Q: What electronic permittivity has been measured for ZnO (in the basal plane)?
A: 3.7.

Q: What electronic permittivity has been measured for Xe (solid)?
A: 2.2.

Task: give the experimental result for Si3N4 (amorphous, film, at 500 nm, CVD film, visible range, approximate value).
Answer: electronic permittivity 4

Q: What electronic permittivity has been measured for KI (Fm-3m, NaCl type)?
A: 2.62.

Q: What electronic permittivity has been measured for Pb0.83Sn0.17Te (1e+20 carriers per cm³, p-type, 300 K)?
A: 35.7.

Task: give the experimental result for NaClO3 (square of refractive index, labelled sodium D line).
Answer: electronic permittivity 2.26

Task: give the experimental result for InP (F-43m, zincblende).
Answer: electronic permittivity 9.79

Task: give the experimental result for SnS (along a, 298 K).
Answer: electronic permittivity 14

Task: give the experimental result for CdS (P63mc, wurtzite, along c, 290 K).
Answer: electronic permittivity 5.4

Task: give the experimental result for InP (F-43m, zincblende).
Answer: electronic permittivity 9.9

Task: give the experimental result for CdTe (298 K).
Answer: electronic permittivity 6.9

Task: give the experimental result for ZrS2 (P-3m1, CdI2 type, in the basal plane, 298 K).
Answer: electronic permittivity 9.23